Measured properties

[lab-measured] RbAg4I5 (cubic): melting point = 228 °C
[lab-measured] NbB2 (hexagonal): melting point = 3000 °C
[lab-measured] Pt0.68Rh0.32 (20 wt% Rh): melting point = 1900 °C
[lab-measured] CuSbTe2: melting point = 527 °C
[lab-measured] Fe2Si5 (ζα, congruent, actual composition about 70 at% Si): melting point = 1220 °C
[lab-measured] Ta: melting point = 3010 °C
[lab-measured] WC: melting point = 2747 °C
[lab-measured] GdTe (Fm-3m, NaCl type): melting point = 1825 °C
[lab-measured] FeCl3(H2O)6 (C2/m): melting point = 37 °C
[lab-measured] Co(NO)2Cl: melting point = 101 °C
[lab-measured] Ta (bcc): melting point = 3000 °C
[lab-measured] P4S3: melting point = 173 °C
[lab-measured] ThS (face-centred cubic, in argon arc): melting point = 2335 °C
[lab-measured] Ca3(VO4)2: melting point = 1430 °C
[lab-measured] Al: melting point = 657.2 °C
[lab-measured] GaAs: melting point = 1240 °C